Experimental results

Ni0.207Co0.678Fe0.111Mn0.004 (composition converted from weight percent) | lab-measured | resistivity 12.35 μΩ cm
As (α (metallic, rhombohedral), in the basal plane, 293 K) | lab-measured | resistivity 25.5 μΩ cm
Cr (Im-3m, bcc, 1273 K) | lab-measured | resistivity 66 μΩ cm
Mn (α, well annealed, residual resistivity 69.0 nohm m, 100 K) | lab-measured | resistivity 132.1 μΩ cm
CoSi (lowest of listed values) | lab-measured | resistivity 86 μΩ cm
Be (at standard temperature, along a) | lab-measured | resistivity 3.13 μΩ cm
Cu (RRR 50, zero field, 293 K) | lab-measured | resistivity 1.714 μΩ cm
Ni80P20 (amorphous, metallic glass) | lab-measured | resistivity 130 μΩ cm
Fe0.513Co0.487 (nominal 50% Co by weight) | lab-measured | resistivity 7 μΩ cm
Zn (90 K) | lab-measured | resistivity 1.62 μΩ cm
Ag0.949Pd0.051 | lab-measured | resistivity 3.85 μΩ cm
Ti (P63/mmc, α, hcp, high-purity iodide titanium, 293 K) | lab-measured | resistivity 45 μΩ cm
Ir (300 K) | lab-measured | resistivity 5.33 μΩ cm
Au0.1880Pd0.8120 (273 K) | lab-measured | resistivity 20.82 μΩ cm
Nb (Im-3m, bcc, 293 K) | lab-measured | resistivity 14 μΩ cm
Pt (fcc, 273 K) | lab-measured | resistivity 10.6 μΩ cm
MnSi (P213, B20, typical value) | lab-measured | resistivity 200 μΩ cm
Pt0.8511Ni0.1489 | lab-measured | resistivity 23.6 μΩ cm
Cu0.925Au0.075 (80 wt% Cu, 293 K) | lab-measured | resistivity 5.28 μΩ cm
Ag (ideal resistivity, 295 K) | lab-measured | resistivity 1.6 μΩ cm
Tm (at standard temperature, along c) | lab-measured | resistivity 46 μΩ cm
Cu0.796Pd0.204 (300 K) | lab-measured | resistivity 17.06 μΩ cm
Cu (annealed, 99.95% Cu, 293 K) | lab-measured | resistivity 1.68 μΩ cm
Eu (ideal, residual resistivity subtracted, 250 K) | lab-measured | resistivity 83 μΩ cm